Experimental results

Na2Mg(CO3)2 (at 589 nm, hexagonal, in the basal plane) | measured | refractive index 1.594